Laboratory data

In the laboratory, La (298 K) shows a density of 6.19 g/cm³. In the laboratory, Li3GaP2 (fluorite type) shows a density of 2.48 g/cm³. In the laboratory, Rb2CdP2Se6 (monoclinic, calculated from X-ray cell) shows a density of 4.18 g/cm³. In the laboratory, PbWO4 shows a density of 8.28 g/cm³. According to lab measurements, VS4 (monoclinic) has a density of 2.8 g/cm³. According to lab measurements, Ti2SC has a density of 4.62 g/cm³. According to lab measurements, CsGaSnS4 (α, orthorhombic) has a density of 3.699 g/cm³. According to lab measurements, Mn3P has a density of 6.698 g/cm³. According to lab measurements, KCl (specific gravity) has a density of 1.98 g/cm³. According to lab measurements, Gd (P63/mmc, hcp, 293 K) has a density of 7.95 g/cm³. In the laboratory, Cu10Bi12S23 (C2/m, cuprobismutite, natural mineral) shows a density of 6.36 g/cm³. In the laboratory, CoAs2 (safflorite, 299 K) shows a density of 7.477 g/cm³.